composition & method & refractive index \\
\hline
NaI (Tl-doped, 298 K) & experiment & 1.85 \\
SnO2 (P42/mnm, at 589 nm, cassiterite, least principal value) & experiment & 2 \\
Ca(IO3)2(H2O)6 (at 532 nm, middle principal value) & experiment & 1.654 \\
C (film, visible region, ion-beam-deposited insulating diamond-like carbon) & experiment & 2 \\
HgCl (I4/mmm, at 671 nm, calomel, in the basal plane) & experiment & 1.956 \\
Mg3Si2O5(OH)4 (at 589 nm, serpentine, aggregate mean) & experiment & 1.555 \\
Al2O3 (film, at 5000 nm) & experiment & 1.578 \\
BaO (at 589 nm) & experiment & 1.9 \\
MnO(OH) (P21/c, at 671 nm, manganite, greatest principal value) & experiment & 2.53 \\
K2Mg(CO3)2(H2O)4 (at 589 nm, baylissite) & experiment & 1.485 \\
FeSO4(H2O)5 (at 589 nm, siderotil, least principal value) & experiment & 1.526 \\
ZnS (at 589 nm, β, cubic) & experiment & 2.368 \\
KNO3 (Pnma, at 589 nm, orthorhombic, greatest principal value) & experiment & 1.5042 \\
NH4In(SO4)2(H2O)12 (at 589 nm) & experiment & 1.4664 \\
As2Se3 (amorphous, at 1150 nm, glass) & experiment & 2.89 \\
Al2O3 (R-3c, corundum, ruby, along c) & experiment & 1.755 \\